Experimental results

- NbC (Fm-3m, NaCl type, microhardness, 50 g load): Vickers hardness (measured) 2400 kgf/mm²
- Pb (298 K): Vickers hardness (measured) 4.2 kgf/mm²
- ThO2 (fcc): Vickers hardness (measured) 950 kgf/mm²
- CrN (film, PVD coating): Vickers hardness (measured) 1800 kgf/mm²
- W (polycrystal, 200 g load, rolled and recrystallized): Vickers hardness (measured) 393 kgf/mm²
- WC (microhardness): Vickers hardness (measured) 2400 kgf/mm²
- Mo2C: Vickers hardness (measured) 1499 kgf/mm²
- NbC (microhardness): Vickers hardness (measured) 1800 kgf/mm²
- Ta0.9W0.1 (polycrystal, HV1, strip annealed 1800 °C 30 min): Vickers hardness (measured) 262 kgf/mm²
- MoSi2: Vickers hardness (measured) 1200 kgf/mm²
- Nb0.9Zr0.1 (polycrystal, arc-melted, as cast, 4.2 K): Vickers hardness (measured) 280 kgf/mm²
- Pt0.697Ir0.303 (film, electrodeposited, 10 g load, cracked above 1 um): Vickers hardness (measured) 216 kgf/mm²
- Mg (powder, gas-atomized powder particles, 99.8% Mg): Vickers hardness (measured) 39.3 kgf/mm²
- FeS (P-62c, troilite, 100 g load): Vickers hardness (measured) 250 kgf/mm²
- Ti2N (film, 0.25 N load, 12 um film, reactive evaporation at 500 C): Vickers hardness (measured) 1900 kgf/mm²
- WC (hexagonal, typical literature value): Vickers hardness (measured) 1800 kgf/mm²